Measured properties

- Si (exciton Rydberg energy): exciton binding energy (experimental) 15 meV
- Si (exciton at the indirect gap): exciton binding energy (experimental) 14 meV